By experiment, one obtains for Co (L3 (2p3/2), for Co) a core-level binding energy of 778.6 eV.
Measurements on Sm (3d3/2, for Sm) yield a core-level binding energy of 1110.9 eV.
By experiment, one obtains for Sm (4d, for Sm) a core-level binding energy of 129 eV.
By experiment, one obtains for CdTe (4d, relative to valence-band maximum, for Cd) a core-level binding energy of 10.49 eV.
Measurements on Ta2O5 (amorphous, film, 4f5/2, as deposited, C 1s at 285.0 eV, for Ta) yield a core-level binding energy of 28.5 eV.
By experiment, one obtains for SnO (3d5/2, for Sn) a core-level binding energy of 486.6 eV.
Measurements on TaC (1s, for C) yield a core-level binding energy of 283.05 eV.
Measurements on Pa (5s, for Pa) yield a core-level binding energy of 310 eV.
Measurements on NH4ReO4 (4f7/2, for Re) yield a core-level binding energy of 46.2 eV.
Measurements on Pt (Pt 4f7/2, for Pt) yield a core-level binding energy of 71 eV.
By experiment, one obtains for NaCl (2p, relative to vacuum level, for Cl) a core-level binding energy of 204.2 eV.
Measurements on S (2p3/2, relative to valence band top, for S) yield a core-level binding energy of 162.5 eV.